Measurements on PbTe (Fm-3m, NaCl-type, longitudinal) yield a hole mass of 0.236 m_e. Measurements on CuInSe2 (light holes) yield a hole mass of 0.09 m_e. By experiment, one obtains for GaP (p-type, cyclotron mass, B along [111], heavy holes, 77 K) a hole mass of 0.56 m_e. By experiment, one obtains for In0.53Ga0.47As (F-43m, zincblende, heavy holes) a hole mass of 0.6 m_e. By experiment, one obtains for PtSb2 (Pa-3, cubic, ellipsoid, parallel component) a hole mass of 0.168 m_e. Measurements on Ge (Fd-3m, diamond, heavy holes, 4.2 K) yield a hole mass of 0.28 m_e. Measurements on InP (cubic (Td), heavy holes) yield a hole mass of 0.6 m_e. Measurements on C9.3AlCl3.3 (stage 1 graphite intercalation compound, cyclotron mass at Fermi level, in the basal plane) yield a hole mass of 0.056 m_e. Measurements on GaAs (F-43m, zincblende, 300 K) yield a hole mass of 0.57 m_e. Measurements on SnTe (rock salt) yield a hole mass of 0.04 m_e. By experiment, one obtains for GaN (heavy holes) a hole mass of 0.8 m_e. Measurements on Cu2O (cubic) yield a hole mass of 0.5 m_e.